Laboratory data

CoCl2(H2O)6 (1.5 K) | experimental | magnetic order antiferromagnetic
CsFeCl3(H2O)2 (canted, zero field, below ordering temperature) | experimental | magnetic order antiferromagnetic
CaCo2P2 | experimental | magnetic order antiferromagnetic
GdPd (Cmcm, CrB type) | experimental | magnetic order ferromagnetic
TbCu4Ag (F-43m, polycrystal, AuBe5 type) | experimental | magnetic order antiferromagnetic
Co3O4 (normal spinel) | experimental | magnetic order antiferromagnetic
PrFe2Si2 | experimental | magnetic order antiferromagnetic
Mn (Fm-3m, γ (A1), stabilized with Cu) | experimental | magnetic order antiferromagnetic
Er (P63/mmc, hcp, sinusoidal antiferromagnet at intermediate temperatures) | experimental | magnetic order ferromagnetic
ErRh4B4 (tetragonal) | experimental | magnetic order ferromagnetic
FeTe | experimental | magnetic order antiferromagnetic
CoMnSi (Pnma, MnP type, helical spin structure) | experimental | magnetic order antiferromagnetic
CeTe | experimental | magnetic order antiferromagnetic
CrTe2 (monolayer, epitaxial monolayer) | experimental | magnetic order antiferromagnetic
Bi5Ti3FeO15 | experimental | magnetic order antiferromagnetic
Rb2MnF4 (4.2 K) | experimental | magnetic order antiferromagnetic
La1.4Sr1.6Mn2O7 (layered, ferromagnetic bilayers coupled antiferromagnetically, 4.2 K) | experimental | magnetic order antiferromagnetic
KMnF3 (canted with weak ferromagnetic component below about 82 K) | experimental | magnetic order antiferromagnetic
FeRh (G-type, near-equiatomic, low temperature) | experimental | magnetic order antiferromagnetic
Fe2O3 (R-3c, hematite, canted above the Morin transition) | experimental | magnetic order antiferromagnetic
DyB2C2 (coexists with antiferroquadrupolar order) | experimental | magnetic order antiferromagnetic
Sm3Fe5O12 (garnet, non-collinear) | experimental | magnetic order ferrimagnetic
GdMnO3 | experimental | magnetic order antiferromagnetic
Fe3Si (Fm-3m, DO3, atomically ordered) | experimental | magnetic order ferromagnetic